Laboratory data

| formula | melting point [°C], measured |
|---|---|
| NiF2 (rutile type) | 1450 |
| NbO (cubic) | 1940 |
| YbI2 (P-3m1, CdI2 type) | 772 |
| K4Y2(SO4)5 (congruent) | 1060 |
| GaP (under phosphorus dissociation pressure, 32 atm) | 1460 |
| MgO (whisker) | 2800 |
| ZrW2 (Fd-3m, Cu2Mg type, incongruent (peritectic)) | 2210 |
| InP (F-43m, zincblende) | 1060 |
| PbBi2Te3S (incongruent) | 575 |
| V2C (hexagonal, approximate) | 2170 |
| HfO2 | 2750 |
| Cr (electrolytic Cr, H2 atmosphere) | 1890 |
| Au(SO3F)3 | 94 |
| Na2HAsO4(H2O)12 | 20 |
| Na2Cr2O7 (anhydrous salt) | 356 |
| NaCl (cubic) | 802 |
| NiTa2 (incongruent) | 1790 |
| AlTl(SO4)2(H2O)12 (alum) | 91 |
| GdCl3 | 605 |
| SnBi2S4 (hexagonal, congruent) | 645 |
| Ag0.949Pd0.051 (melting point or solidus) | 965 |
| TiO (nonstoichiometric compound) | 1760 |
| PbSO4 (orthorhombic) | 1090 |
| BaHg (congruent) | 822 |
| V2Ga5 (Mn2Hg5 type, incongruent (peritectic), assessed value) | 1050 |
| ZnTe | 1300 |
| CoAs (orthorhombic) | 1180 |
| HfC | 3880 |
| PdP2 | 1150 |
| RbPb2Bi3Te7 (orthorhombic) | 579 |
| Nb3Si | 1940 |
| Cr2S3 | 1350 |